Researchers measured Al (polycrystal, Berkovich indenter, 2 N load) and found that its microindentation hardness is 0.36 GPa.

When CeB6 (0.3 N load, 298 K) is measured, the microindentation hardness is 30.8 GPa.

When EuB6 (1 N load, 298 K) is measured, the microindentation hardness is 26.1 GPa.

Researchers measured TiB2 (ceramic, hot-pressed, 98% dense, load 9.8 N, 1173 K) and found that its microindentation hardness is 8.5 GPa.

Researchers measured SiO2 (quartz, load 0.49 N, indenter axis parallel to crystal axis) and found that its microindentation hardness is 12.357 GPa.

When Al2O3 (ceramic) is measured, the microindentation hardness is 22 GPa.

When AlN (ceramic) is measured, the microindentation hardness is 12.054 GPa.

When NbB2 is measured, the microindentation hardness is 26 GPa.